Values from experiment

- Si (for B, 1173 K): solid solubility (measured) 4.5e+19 per cm³